Laboratory data

composition, source, electron mobility [cm²/(V s)]
InAs, lab-measured, 28000
"Bi2Te3 (film, 6.5e+19 carriers per cm³, n-type, in film plane, mixed (00l) + (110) orientation, 298 K)", lab-measured, 74
"Si (n-type bulk sputtering target, resistivity 10^3 ohm cm)", lab-measured, 1100
"AgCl (approximate, 298 K)", lab-measured, 50
LiZnP (F-43m), lab-measured, 5.7
"Ga0.83In0.17P (7e+16 carriers per cm³, n-type, S-doped, Hall, 300 K)", lab-measured, 120
"TiO2 (Nb-doped, n-type, assuming one electron per Nb, oxygen activity 1e-10 atm, 1273 K)", lab-measured, 0.1
"Ge (n-type, 14.1 ohm cm, Hall factor 3pi/8, Hall, 298 K)", lab-measured, 3570
"GaN (free-standing HVPE layer, unirradiated, Hall, 300 K)", lab-measured, 1245
"ZnO (film, 5.2e+20 carriers per cm³, Ga-doped, 7.3 at.% Ga, rf+dc magnetron sputtered, 2 um thick, Hall)", lab-measured, 35.3
"GaP (film, 2.9e+15 carriers per cm³, n-type, LPE layer grown with excess Ga2O3 (O-doped), Hall, 300 K)", lab-measured, 90
"Si (low field, lightly doped, approximate, 298 K)", lab-measured, 1450
"C (7e+18 carriers per cm³, graphite, majority carriers, natural single crystal, in the basal plane, 300 K)", lab-measured, 11300
"GaAs (film, 1.1e+19 carriers per cm³, n-type, Sn-doped)", lab-measured, 1200
"PbTe (Fm-3m, rock salt)", lab-measured, 1900
"Cd0.19Hg0.81Te (film, 2e+17 carriers per cm³, n-type, MBE at 110 C, annealed in Hg, Hall, 300 K)", lab-measured, 6300
GaAs (300 K), lab-measured, 8800
"ZnO (film, 6e+20 carriers per cm³, n-type, H-doped by H2 plasma, ALD at 200 C)", lab-measured, 15
"PrB6 (ceramic, hot-pressed, zero porosity, single-band model, Hall, 298 K)", lab-measured, 22.2
"SmS (4.3e+18 carriers per cm³, 298 K)", lab-measured, 22.4
"Mg2Pb (Fm-3m, 4.2 K)", lab-measured, 12000
ZnSe (298 K), lab-measured, 540
"GaAs (film, high-purity epitaxial, maximum value, 300 K)", lab-measured, 10000
"Bi2Te3 (film, 1.9e+19 carriers per cm³, n-type, MBE film, approximate value, 298 K)", lab-measured, 85
"Ga2O3 (C2/m, 3.9e+16 carriers per cm³, β, unintentionally doped, n-type, Hall)", lab-measured, 103
"SiC (F-43m, 3C, purest material, drift, 300 K)", lab-measured, 800
InSb (peak value), lab-measured, 77000
"InP (approximate, n-type with lowest carrier concentration, 77 K)", lab-measured, 300000
"CdIn2O4 (film, 9.8e+20 carriers per cm³, degenerate n-type)", lab-measured, 51.5
"GaN (P63mc, film, 5.1e+17 carriers per cm³, wurtzite, n-type, O-plasma-treated oriented nanofilm on Si, Hall)", lab-measured, 2.88
GaAs (77 K), lab-measured, 200000
"Si (amorphous, film, 3 um thick undoped layer in Schottky diode, solar-cell deposition conditions, drift)", lab-measured, 1.5